Laboratory data

Be (film, approximate; film under 100 nm deposited at 4 K, probably amorphous) | lab-measured | superconducting temperature 8 K
Zr3Sn (Pm-3n, A15) | lab-measured | superconducting temperature 0.93 K
PdTh2 (I4/mcm, C16) | lab-measured | superconducting temperature 0.85 K
Th (Fm-3m, fcc) | lab-measured | superconducting temperature 1.374 K
Al (film, 30 nm evaporated film, 4 K resistivity 1.9 uohm cm) | lab-measured | superconducting temperature 1.32 K
V3Si (Pm-3n, A15) | lab-measured | superconducting temperature 16.5 K
Mo2B (I4/mcm, θ-CuAl2 type) | lab-measured | superconducting temperature 5.07 K
AuIn2 (Fm-3m, CaF2 type) | lab-measured | superconducting temperature 0.21 K
La3Ni2B2N3 (triple-layer boronitride, approximate) | lab-measured | superconducting temperature 12 K
Tl2Ba2Ca2Cu3O10 (polycrystal) | lab-measured | superconducting temperature 113 K
YBa2Cu3O7 (film, zero resistance, approximate, mainly c-axis oriented CVD film) | lab-measured | superconducting temperature 90 K
Zn (zero field) | lab-measured | superconducting temperature 0.88 K
TlBa2Ca3Cu4O11 | lab-measured | superconducting temperature 127 K
La1.94Sr0.06CuO4 (underdoped, after oxygen treatment at 450 C and 10 bar) | lab-measured | superconducting temperature 11.4 K
La1.85Sr0.15Cu0.975Ni0.0125Zn0.0125O4 (onset, nominal oxygen content) | lab-measured | superconducting temperature 8 K
MoN0.65 (film, cubic, onset, on MgO, grown at 120 mTorr) | lab-measured | superconducting temperature 4.2 K